Measured properties

Researchers measured Mn3Si (Fm-3m, DO3, non-collinear antiferromagnet) and found that its Néel temperature is 25 K.